{"formula": "Au2Mn (relative to Au metal, for Au, 4.2 K)", "source": "measured", "isomer shift [mm/s]": 2.79}
{"formula": "SrFe4Cr8O19 (4f2 site, relative to Rh, paramagnetic, for Fe, 295 K)", "source": "measured", "isomer shift [mm/s]": 0.16}
{"formula": "TeVO4 (alpha, against Cu(I) source at 80 K, for Te, 80 K)", "source": "measured", "isomer shift [mm/s]": 0.73}
{"formula": "KMg2.6Fe0.6Al0.8Si3O10(OH)2 (mica, against Fe metal; octahedral Fe2+, 38% of area, for Fe, 298 K)", "source": "measured", "isomer shift [mm/s]": 1.12}
{"formula": "FeOOH (akaganeite, relative to Fe metal; 463 kOe component, for Fe, 77 K)", "source": "measured", "isomer shift [mm/s]": 0.48}
{"formula": "Fe2O3 (hematite, relative to alpha-Fe, natural hematite in soil, for Fe, 298 K)", "source": "measured", "isomer shift [mm/s]": 0.38}
{"formula": "SnO (against BaSnO3, for Sn, 78 K)", "source": "measured", "isomer shift [mm/s]": 2.79}
{"formula": "Sm2Fe17N2.61 (powder, 9d site, against α-Fe at room temperature, for Fe, 85 K)", "source": "measured", "isomer shift [mm/s]": 0.021}